Laboratory data

Experiments find that LiYF4 (Nd-doped) has a density of 3990 kg/m³.
Experiment gives ZnCO3 (trigonal, 298 K) a density of 4398 kg/m³.
Experiment gives CO2 (solid, 213 K) a density of 1522 kg/m³.
Experiment gives S (monoclinic, 293 K) a density of 1957 kg/m³.
Experiment gives W a density of 19182 kg/m³.
Experiment gives Ca0.6Na0.4Al1.6Si2.4O8 (labradorite) a density of 2690 kg/m³.
Experiment gives Al (unalloyed structural-grade metal, rounded value) a density of 2700 kg/m³.
Experiments find that Si (293 K) has a density of 2329 kg/m³.
Experiment gives Bi2Te2S (tetradymite) a density of 7550 kg/m³.
Experiments find that SiO2 (amorphous, fused silica, 298 K) has a density of 2201 kg/m³.
Experiments find that Mg has a density of 1720 kg/m³.
Experiments find that Al (273 to 673 K) has a density of 2720 kg/m³.
Experiment gives TiO2 (Pbca, brookite, theoretical (X-ray) density) a density of 4133 kg/m³.
Experiment gives Cu (polycrystal, wrought, oxygen-free, 99.99+% purity) a density of 8941 kg/m³.
Experiments find that Al2O3 (ceramic, sintered ceramic) has a density of 3950 kg/m³.
Experiment gives Rh (100 K) a density of 12480 kg/m³.